Laboratory data

- Ag (powder, relative to water = 1, a few degrees above 0 C): heat capacity (lab-measured) 25.1 J/(mol K)
- MgO (300 K): heat capacity (lab-measured) 40.4 J/(mol K)
- Th (α, cubic, 298.15 K): heat capacity (lab-measured) 27.321 J/(mol K)
- FeSi (298 K): heat capacity (lab-measured) 49.8 J/(mol K)